Experimental results

Ni2(CO3)(OH)2(H2O) (otwayite) by measurement -> unit cell a = 10.18 Å, b = 27.4 Å, c = 3.22 Å
Li2S (Fm-3m, anti-fluorite, 298 K) by measurement -> unit cell a = 5.72 Å
TiSSe (P-3m1, CdI2 type) by measurement -> unit cell a = 3.46 Å, c = 5.87 Å
YMnO3 (polycrystal, hexagonal, 298 K) by measurement -> unit cell a = 6.14 Å, c = 11.39 Å
B4H10 (hexagonal, disordered) by measurement -> unit cell a = 5.79 Å, c = 9.36 Å
LaMn4Al8 (I4/mmm, ThMn12 type) by measurement -> unit cell a = 9.02 Å, c = 5.16 Å
Tm6Cu8Ge8 (Gd6Cu8Ge8 type) by measurement -> unit cell a = 13.74 Å, b = 6.6 Å, c = 4.13 Å
NiS2 (Pa-3, pyrite type) by measurement -> unit cell a = 5.69 Å